Measured properties

composition & method & unit cell \\
\hline
CsCoCuS2 (I4/mmm) & experiment & a = 3.97 Å, c = 13.83 Å \\
K2Au2Sn2S6 (tetragonal) & experiment & a = 7.97 Å, c = 19.2 Å \\
AgCd (Pm-3m, CsCl type (B2)) & experiment & a = 3.34 Å \\
CeFe10.64Re1.36 (I4/mmm, ThMn12 type) & experiment & a = 8.55 Å, c = 4.75 Å \\